Laboratory data

formula	breakdown field (experimental) [MV/cm]
SiO1.72N0.285 (amorphous, film)	10
BaTiO3 (ceramic, undoped, approximate, 298 K)	0.08
Al2O3 (ceramic, 99.5% pure, average RMS at 60 Hz)	0.095
Si3N4	0.18